Values from experiment

Experiment gives SiC (P63mc, 6H, donor, cubic site c1, for N) a defect level below the conduction band of 137.6 meV.
Experiments find that SiC (P63mc, 4H, donor, cubic site, for P) has a defect level below the conduction band of 120 meV.
Experiments find that Si (for Bi) has a defect level below the conduction band of 71 meV.
Experiments find that Ge (donor, ground state 1S (lowest valley-orbit level), for As) has a defect level below the conduction band of 14.17 meV.
Experiment gives GaP (donor, optical ionization energy, from 1s-2p(+/-) transition plus fitted 2p(+/-) binding energy, for S) a defect level below the conduction band of 110.5 meV.
Experiment gives CdTe (donor, for In) a defect level below the conduction band of 14.5 meV.
Experiment gives SiC (4H, donor, hexagonal site, for N) a defect level below the conduction band of 50 meV.
Experiment gives GaP (donor, Ga site, low temperature, for Si) a defect level below the conduction band of 85 meV.